Experimental results

Cr (2s, for Cr) | measured | core-level binding energy 695 eV
NaAlSi3O8 (albite, 2p, for Si) | measured | core-level binding energy 102.63 eV
U (4p3/2, for U) | measured | core-level binding energy 1043 eV
Si (2p, approximate, Si-Si bonding state, for Si) | measured | core-level binding energy 99 eV
Na2MoO4 (4p, for Mo) | measured | core-level binding energy 40 eV
Pd (3d5/2, for Pd) | measured | core-level binding energy 335.2 eV
SnS2 (3d3/2, C 1s read at 286.5 eV, for Sn) | measured | core-level binding energy 495.4 eV
TiN1.1 (film, 2p3/2, for Ti) | measured | core-level binding energy 455.4 eV
CdTe (film, Cd 3d5/2, relative to valence band maximum, for Cd) | measured | core-level binding energy 404.39 eV
MoS2 (film, Mo 3d5/2, Mo(IV) component, for Mo) | measured | core-level binding energy 229.1 eV
Ga2O3 (film, β, 2s, for Ga) | measured | core-level binding energy 1303 eV
SnO2 (3d5/2, for Sn) | measured | core-level binding energy 487 eV
Sn3O4 (powder, triclinic, 3d3/2, overall peak, C 1s at 284.8 eV, for Sn) | measured | core-level binding energy 494.8 eV
Pd0.402Ag0.598 (3p1/2, for Pd) | measured | core-level binding energy 559.5 eV
MoO3 (3d5/2, for Mo) | measured | core-level binding energy 232.3 eV
TiO2 (2p3/2, referenced to silica Si 2p at 103.4 eV, for Ti) | measured | core-level binding energy 458.3 eV